Experimental results

- Lu2(MoO4)3 (Pbcn, orthorhombic Sc2(WO4)3 type, average linear, 298 to 1073 K): linear thermal expansion coefficient (lab-measured) -6.02 10⁻⁶/K
- SiO2 (amorphous, fused silica, nominal, normal operating temperatures): linear thermal expansion coefficient (lab-measured) 0.63 10⁻⁶/K
- Al (800 K): linear thermal expansion coefficient (lab-measured) 33.8 10⁻⁶/K
- Al (polycrystal, >99.5% pure, annealed, 298 K): linear thermal expansion coefficient (lab-measured) 23.6 10⁻⁶/K
- Al (heavily rounded value): linear thermal expansion coefficient (lab-measured) 23 10⁻⁶/K
- NaCl (halite, 273 K): linear thermal expansion coefficient (lab-measured) 40.3 10⁻⁶/K
- SiO2 (amorphous, fused quartz fibre, 99.999% SiO2): linear thermal expansion coefficient (lab-measured) 0.54 10⁻⁶/K
- Ti4AlN2.9 (413 MAX phase, along c): linear thermal expansion coefficient (lab-measured) 8.3 10⁻⁶/K
- Cu0.902Zn0.098 (α (fcc), 90-10 brass by weight, 293 to 473 K): linear thermal expansion coefficient (lab-measured) 18 10⁻⁶/K
- SrTiO3 (cubic perovskite): linear thermal expansion coefficient (lab-measured) 10.6 10⁻⁶/K
- Ir (293 K): linear thermal expansion coefficient (lab-measured) 6.8 10⁻⁶/K
- TiNi (Ti-55 wt% Ni, nominally equiatomic, 297 to 1173 K): linear thermal expansion coefficient (lab-measured) 10.4 10⁻⁶/K
- ZnTe (sphalerite, 75 K): linear thermal expansion coefficient (lab-measured) 2.94 10⁻⁶/K
- BN (pyrolytic, perpendicular to deposition direction, 298 to 773 K): linear thermal expansion coefficient (lab-measured) -0.4 10⁻⁶/K
- Ga2O3 (β, along [001], 650 K): linear thermal expansion coefficient (lab-measured) 8.47 10⁻⁶/K
- GaN (298 K): linear thermal expansion coefficient (lab-measured) 3.72 10⁻⁶/K
- Al2O3 (R-3c, ceramic, α (corundum), 99.9% alumina, 298 to 1173 K): linear thermal expansion coefficient (lab-measured) 7.8 10⁻⁶/K
- Ca (273 to 373 K): linear thermal expansion coefficient (lab-measured) 22 10⁻⁶/K
- NbZr(PO4)3 (mean linear coefficient, 73 to 1473 K): linear thermal expansion coefficient (lab-measured) -2.07 10⁻⁶/K
- Sn (tetragonal, smaller of two principal coefficients): linear thermal expansion coefficient (lab-measured) 15.5 10⁻⁶/K
- Cu2GeS3 (300 K): linear thermal expansion coefficient (lab-measured) 7.2 10⁻⁶/K
- SiC (ceramic, α, porous ceramic, 298 to 1273 K): linear thermal expansion coefficient (lab-measured) 4.5 10⁻⁶/K
- U3O8 (293 K): linear thermal expansion coefficient (lab-measured) 0.8 10⁻⁶/K
- Gd3Sc2Ga3O12 (Ia-3d, garnet, Cr,Nd-doped): linear thermal expansion coefficient (lab-measured) 7.4 10⁻⁶/K